Reported measurements

Experiment gives CaF2 (average over range, 273 to 303 K) a heat capacity of 16 cal/(mol K).

Experiments find that RbCl (273 to 293 K) has a heat capacity of 12.27 cal/(mol K).

Experiments find that UB2 (298 K) has a heat capacity of 13.693 cal/(mol K).

Experiment gives ZnSO4(H2O)6 (298 K) a heat capacity of 85.02 cal/(mol K).

Experiments find that HgCl2 (historical value, near room temperature) has a heat capacity of 18.7 cal/(mol K).

Experiment gives FeS (iron-rich pyrrhotite, α, 298 K) a heat capacity of 12.08 cal/(mol K).

Experiments find that Rh (Fm-3m, fcc, 298 K) has a heat capacity of 5.98 cal/(mol K).

Experiments find that Re2O7 (298 K) has a heat capacity of 39.7 cal/(mol K).

Experiment gives Pu (α, 298 K) a heat capacity of 7.64 cal/(mol K).

Experiments find that NbCl4 (298 K) has a heat capacity of 28.64 cal/(mol K).

Experiments find that BaSO4 (298 K) has a heat capacity of 24.3 cal/(mol K).

Experiments find that Ca3SiO5 (hatrurite, 298 K) has a heat capacity of 41.01 cal/(mol K).

Experiment gives Re2O7 (298 K) a heat capacity of 39.737 cal/(mol K).

Experiments find that U3O8 (295 K) has a heat capacity of 59.85 cal/(mol K).

Experiment gives Ca3Si2O7 (298 K) a heat capacity of 51.24 cal/(mol K).

Experiments find that KHSO4 (292 to 324 K) has a heat capacity of 30 cal/(mol K).